- NaCl (extrinsic, low-temperature range, 643 to 833 K): activation energy of ionic conduction (measured) 0.87897 eV
- Ce0.8Yb0.2O1.9 (protonic conduction in H2O/H2 atmosphere, for H, 1300 to 1500 K): activation energy of ionic conduction (measured) 1.1 eV
- Li1.3Ti1.7Al0.3(PO4)3 (ceramic, NASICON, total conductivity, apparent, approximate, non-Arrhenius, for Li, 473 to 673 K): activation energy of ionic conduction (measured) 0.2 eV
- PbI2 (low-temperature term, attributed to iodide ions, for I): activation energy of ionic conduction (measured) 0.4059 eV
- Li2B4S7 (amorphous, glass, for Li): activation energy of ionic conduction (measured) 0.33 eV
- (ThO2)0.95(CaO)0.05 (Fm-3m, fluorite, for O): activation energy of ionic conduction (measured) 1.1 eV
- CaF2 (from sigma*T, region below about 200 C, attributed to F centres (fluorine vacancies), for F): activation energy of ionic conduction (measured) 1.25 eV
- NaF (intrinsic): activation energy of ionic conduction (measured) 2.25 eV
- Ce0.87Sm0.13O1.935 (Fm-3m, ceramic, fluorite, for O): activation energy of ionic conduction (measured) 0.88 eV
- Na3Zr2Si2PO12 (rhombohedral NASICON, for Na): activation energy of ionic conduction (measured) 0.21 eV
- Na3Fe2(PO4)3 (ceramic, monoclinic β-Fe2(SO4)3 type, grain dc conduction, combustion synthesis, for Na): activation energy of ionic conduction (measured) 0.63 eV
- Na2Ge2S5 (amorphous, glass, dc conductivity, for Na): activation energy of ionic conduction (measured) 0.54 eV
- Li3OCl (for Li): activation energy of ionic conduction (measured) 0.26 eV
- Li0.6(Li0.2Sn0.8S2) (monoclinic, for Li): activation energy of ionic conduction (measured) 0.17 eV
- LiBr (high-temperature range, from ln(sigma) vs 1/T, 623 to 773 K): activation energy of ionic conduction (measured) 1.215 eV
- Ca(N3)2 (powder, pressed powder, 293 to 373 K): activation energy of ionic conduction (measured) 0.23 eV
- Ce0.8Sm0.12Pr0.08O2 (ceramic, total conductivity, oxygen-deficient O2-delta, for O): activation energy of ionic conduction (measured) 0.77 eV
- Ba(N3)2 (perpendicular to (100) plane, 353 to 403 K): activation energy of ionic conduction (measured) 0.56 eV
- (ZrO2)0.97(Y2O3)0.03 (ceramic, bulk (grain interior) contribution, for O): activation energy of ionic conduction (measured) 0.86 eV
- Ce0.82Sm0.16Sr0.02O1.9 (ceramic, total conductivity, for O): activation energy of ionic conduction (measured) 0.66 eV
- Li9.54Si1.74P1.44S11.7Cl0.3 (tetragonal, for Li): activation energy of ionic conduction (measured) 0.24 eV
- La0.9Sr0.1GaO2.95 (perovskite, extrinsic, acceptor-doped, for O): activation energy of ionic conduction (measured) 0.81 eV
- SiO2 (amorphous, film, from ion drift mobility, thermal oxide, for Cu): activation energy of ionic conduction (measured) 0.93 eV
- Li10GeP2S12 (for Li): activation energy of ionic conduction (measured) 0.22 eV
- (ZrO2)0.854(Nd2O3)0.146 (from conductivity in air, for O, 973 to 1673 K): activation energy of ionic conduction (measured) 1.08 eV
- Na3Zr2Si2PO12 (monoclinic NASICON, below transition near 147 C, for Na): activation energy of ionic conduction (measured) 0.36 eV
- NH4H2(IO3)3 (for H): activation energy of ionic conduction (measured) 0.36 eV
- Mg0.9(Zr0.6Fe0.4)2(PO4)3 (for Mg): activation energy of ionic conduction (measured) 0.14 eV
- La0.9Sr0.1Ga0.8Mg0.2O2.85 (ceramic, perovskite, from total electrical conductivity, for O): activation energy of ionic conduction (measured) 1.07 eV
- Li5La3Bi2O12 (for Li): activation energy of ionic conduction (measured) 0.4 eV
- LiB3O5 (Pna21, extrinsic, flux-grown, bulk conductivity, for Li, along z): activation energy of ionic conduction (measured) 0.35 eV
- LiF (Fm-3m, NaCl structure, close to melting point): activation energy of ionic conduction (measured) 1.99 eV